RhAs₂ possesses a band gap of around 1.15 eV.

What is the band gap of RhY₃? It has none, as it is a metal.